Measured properties

| compound | unit cell, lab-measured |
|---|---|
| BaMnO3 (P63/mmc, hexagonal) | a = 5.69 Å, c = 4.81 Å |